Reported measurements

[lab-measured] Pr2(SO4)3(H2O)8 (at 589 nm, greatest principal value): refractive index = 1.5592
[lab-measured] Ca4La(PO4)3O (P63/m, Nd-doped laser crystal, along c): refractive index = 1.69
[lab-measured] Tl (at 488 nm): refractive index = 1.08
[lab-measured] Be3Al2Si6O18 (at 589 nm, beryl, mean over polarisations): refractive index = 1.57
[lab-measured] Ca7(SiO4)2(PO4)2 (at 589 nm, nagelschmidtite, α, natural, near ideal composition, along c): refractive index = 1.698
[lab-measured] Ni2Si (film, at 400 nm, polycrystalline film): refractive index = 1.749
[lab-measured] Nb0.67Ti0.33 (at 1000 nm, non-annealed): refractive index = 2.3
[lab-measured] Mg3Al2(SiO4)3 (Ia-3d, at 589 nm, pyrope, approximate, near-pure mineral): refractive index = 1.74
[lab-measured] Y3Al5O12 (at 628 nm, cubic garnet): refractive index = 1.8347
[lab-measured] NH4HS (at 589 nm, anisotropic crystal): refractive index = 1.74
[lab-measured] Mn3B2O6 (Pnnm, at 589 nm, jimboite, least principal value): refractive index = 1.792
[lab-measured] Mg4.2Fe2.8Si8O22(OH)2 (at 589 nm, cummingtonite, monoclinic, least principal value): refractive index = 1.64
[lab-measured] KAlSi3O8 (at 589 nm, orthoclase, natural, Or90.5Ab7.1An2.4, greatest principal value): refractive index = 1.5236
[lab-measured] ZnSe (at 446.2 nm, cubic, near excitonic resonance, 10 K): refractive index = 2.86
[lab-measured] Cu2O (Pn-3m, at 671 nm, cuprite, Li light): refractive index = 2.849
[lab-measured] BaTiO3 (at 532.1 nm, tetragonal, melt-grown, along c, 298 K): refractive index = 2.4128
[lab-measured] CuCl2(H2O)2 (at 589 nm, eriochalcite, middle principal value): refractive index = 1.683
[lab-measured] Sb2O3 (film, at 550 nm, indicative, varies with preparation): refractive index = 2.037
[lab-measured] CaU(UO2)2(CO3)O4(OH)(H2O)7 (P212121, at 589 nm, wyartite, greatest principal value): refractive index = 1.91
[lab-measured] ZnFe4(SO4)6(OH)2(H2O)20 (P-1, at 589 nm, zincocopiapite, middle principal value): refractive index = 1.554
[lab-measured] (NH4)2UO2(NO3)4 (at 589 nm, least principal value): refractive index = 1.544
[lab-measured] Hf (at 633 nm, in the basal plane): refractive index = 3.58
[lab-measured] NaBF4 (at 589 nm, least principal value): refractive index = 1.301
[lab-measured] Pb(UO2)2(PO4)2(H2O)4 (at 589 nm, least principal value): refractive index = 1.739